Experimental results

Yb (initial density of shock samples) by measurement -> density 6.93 g/cm³